Measured properties

[experimental] Zn3(PO4)2(H2O)4 (P-1, parahopeite): density = 3.31 g/cm³
[experimental] Na4P2O7 (given as specific gravity): density = 2.45 g/cm³
[experimental] Be (wire, given as specific gravity): density = 1.85 g/cm³
[experimental] NiAs (P63/mmc, niccolite): density = 7.817 g/cm³